Experimental results

formula & method & Young's modulus [GPa] \\
\hline
Ge (Fd-3m, diamond, along [011]) & experiment & 137 \\